Researchers measured Zn3CdS(BO2)6 (powder, boralite (sodalite type), for Zn-O) and found that its bond length is 2.002 Å.
When AgO (film, Ag3+ site, planar fourfold, oxygen-deficient anodic film, for Ag-O) is measured, the bond length is 2.03 Å.
Researchers measured Na2HAsO4(H2O)7 (As-OH bond, for As-O) and found that its bond length is 1.728 Å.
Researchers measured Sc2O3 (Mn2O3 type, mean M-O distance, six-coordinate metal, for Sc-O) and found that its bond length is 2.12 Å.